{"formula": "Ag (self-diffusion, for Ag, 572.5 K)", "source": "experimental", "diffusion coefficient [cm²/s]": 1.14e-17}
{"formula": "Fe0.98V0.02 (γ, chemical diffusion, for V, 1474 K)", "source": "experimental", "diffusion coefficient [cm²/s]": 2.9e-11}
{"formula": "LaMnO3 (film, tracer diffusion, A-site deficient La0.92MnO3 sputtered film, for O, 1273 K)", "source": "experimental", "diffusion coefficient [cm²/s]": 2.45e-13}
{"formula": "AgBr (for Li, 573 K)", "source": "experimental", "diffusion coefficient [cm²/s]": 7.6e-08}
{"formula": "InSb (for Pb, 773 K)", "source": "experimental", "diffusion coefficient [cm²/s]": 2.7e-15}
{"formula": "Fe (γ, for Co, 1373 K)", "source": "experimental", "diffusion coefficient [cm²/s]": 2.5e-12}
{"formula": "Si (for Si, 1680 K)", "source": "experimental", "diffusion coefficient [cm²/s]": 5.5e-12}
{"formula": "Ti0.9908Ni0.0092 (Im-3m, β, for Ti, 1333.15 K)", "source": "experimental", "diffusion coefficient [cm²/s]": 2.09e-09}